| formula | core-level binding energy [eV], measured |
|---|---|
| MoS2 (powder, 2p1/2, for S) | 162.9 |